[experimental] Ru9Al3B8: unit cell = a = 9.078 Å, c = 2.913 Å
[experimental] AgPb3MnSb5S12 (uchucchacuaite, orthorhombic): unit cell = a = 12.67 Å
[experimental] Sm1.5Gd0.5Fe16CoN2.9 (R-3m, powder, Th2Zn17 type, 298 K): unit cell = a = 8.608 Å, c = 12.71 Å
[experimental] Au49Al36Yb15 (Im-3, Tsai-type 1/1 approximant): unit cell = a = 14.5 Å
[experimental] Ni2PSn (Ni2PSn type): unit cell = c = 5.086 Å
[experimental] BaH2 (C29 type): unit cell = a = 6.79 Å, b = 7.83 Å, c = 4.17 Å
[experimental] CuGaS2 (298 K): unit cell = a = 5.36 Å
[experimental] Dy (P63/mmc, hcp, 283 K): unit cell = a = 3.594 Å
[experimental] Rb2Cu(SO4)2(H2O)6 (Tutton's salt, 77 K): unit cell = a = 9.28 Å, b = 12.15 Å, c = 6.23 Å
[experimental] CsPrGeS4 (orthorhombic): unit cell = a = 6.541 Å, b = 6.793 Å, c = 17.812 Å
[experimental] Cu3Al2 (γ2, D8(1-3), 38-41 at.% Al): unit cell = a = 8.69 Å
[experimental] Ba0.5Sr0.5CO3 (powder, aragonite): unit cell = a = 6.266 Å, b = 5.207 Å, c = 8.654 Å